Values from experiment

compound	unit cell (experimental)
ZnGeAs2 (I-42d, chalcopyrite, 298 K)	a = 5.671 Å, c = 11.153 Å
Y2S3 (monoclinic)	a = 17.52 Å, b = 4.019 Å, c = 10.17 Å
Co2Mo6S8	a = 9.58 Å, c = 10.15 Å
YbPdGa2 (MgCuAl2 type)	a = 4.347 Å, b = 10.005 Å, c = 6.644 Å